## Al(UO2)3(OH)3(PO4)2(H2O)5.5 (powder, mundite)
Experimental results
unit cell: a = 17.08 Å, b = 30.98 Å, c = 13.76 Å

## NaCaCo2F7 (Fd-3m, pyrochlore)
Experimental results
unit cell: a = 10.37 Å

## Y2Ge2O7 (P41212, powder, Er2Ge2O7 type)
Experimental results
unit cell: a = 6.806 Å, c = 12.37 Å

## Na2Cu(CO3)2(H2O)3 (chalconatronite)
Experimental results
unit cell: a = 9.702 Å, b = 6.095 Å, c = 13.825 Å

## Nd2O2SO4 (powder, orthorhombic)
Experimental results
unit cell: b = 4.12 Å

## Nb2O5 (TT, pseudo-hexagonal)
Experimental results
unit cell: c = 3.925 Å

## Li13Ba8GaSb12 (monoclinic)
Experimental results
unit cell: a = 18.065 Å, b = 4.941 Å, c = 13.012 Å

## Br (solid, 123 K)
Experimental results
unit cell: a = 6.67 Å, b = 8.72 Å, c = 4.48 Å

## Na0.67Ni0.33Mn0.67O2 (P63/mmc, P2)
Experimental results
unit cell: a = 2.885 Å, c = 11.165 Å

## Gd2O3 (monoclinic, precipitate in Ti alloy)
Experimental results
unit cell: a = 14.091 Å, b = 3.574 Å, c = 8.761 Å

## Rh2CuO4 (tetragonal spinel, pseudocubic spinel cell, 298 K)
Experimental results
unit cell: a = 8.7 Å, c = 7.91 Å

## Ag2HgI4 (F-43m, α, 323 K)
Experimental results
unit cell: a = 6.38 Å

## Ba8Ga16Sn30 (I-43m, 3.3e+19 carriers per cm³, type-VIII clathrate, n-type, Sn-flux grown, Sn excess x = 10)
Experimental results
unit cell: a = 11.59 Å

## Er6MnGe2S14 (P63, hexagonal)
Experimental results
unit cell: c = 5.8 Å

## Y (P63/mmc, hcp)
Experimental results
unit cell: a = 3.64 Å, c = 5.744 Å

## CaFeSi2O6 (hedenbergite)
Experimental results
unit cell: a = 9.85 Å, b = 9.02 Å, c = 5.26 Å